Reported measurements

- Dy6MnGe2S14 (P63, hexagonal): unit cell (experimental) c = 5.75 Å
- BaTm0.5Nb0.5O3 (perovskite, cubic or pseudocubic cell): unit cell (experimental) a = 4.201 Å
- Tl2Ba2Ca2Cu3O10 (I4/mmm, O10+delta): unit cell (experimental) a = 3.85 Å, c = 35.88 Å
- Pd2Al3 (P-3m1, Ni2Al3 type (D5_13), hexagonal): unit cell (experimental) a = 4.22 Å, c = 5.15 Å